Laboratory data

compound & method & diffusion prefactor D0 [cm²/s] \\
\hline
Na (Im-3m, bcc, for Na) & experiment & 0.72 \\
SiO2 (polycrystal, P powder source, sealed tube, oxide crystallized, for P, 1043 to 1368 K) & experiment & 7.4e-14 \\
Fe (Fm-3m, γ, fcc, for Cr) & experiment & 4.1 \\
Ti (polycrystal, β, lower-energy term of two, for Ti, 1173 to 1813 K) & experiment & 0.00036 \\
Fe (α, for P, 1123 to 1313 K) & experiment & 2.9 \\
CuZn (β-brass, effective value, partly ordered, long-range order 0.48-0.79, for Zn, 649 to 723 K) & experiment & 78000 \\
PbCl2 (for Pb, 453 to 543 K) & experiment & 123 \\
Fe (polycrystal, α, for Ag, 1021 to 1161 K) & experiment & 1950 \\
Fe (Im-3m, α, δ, paramagnetic state, for Ni, 1083 to 1173 K) & experiment & 1.3 \\
Eu (bcc, for Eu, 771 to 1074 K) & experiment & 1 \\
Cu2S (for Cu, 623 to 823 K) & experiment & 0.014 \\
Hf (α, for C) & experiment & 74 \\
Zr (polycrystal, alpha, for Nb, 1013 to 1130 K) & experiment & 6.6e-06 \\
Ca0.67Na0.33Al1.67Si2.33O8 (plagioclase, for Sr, along perpendicular to [001]) & experiment & 0.00093 \\
GaAs (low concentration limit, minimized vapor loss, for S) & experiment & 1.6e-05 \\
U (polycrystal, gamma, for Au, 1058 to 1280 K) & experiment & 0.0049 \\